Experimental results

## GaSe (indirect, optical absorption threshold)
Measured results
pressure slope of the gap: -65 meV/GPa